Yttrium vanadate (YVO₄) is known to have a bandgap of 3.7 eV.

Y6Si2.5S14 is a semiconductor with a bandgap of 2.4 eV.

Rh₅Y has no bandgap: it is a metal.

The conduction band of xenon lies 9.3 eV above its valence band.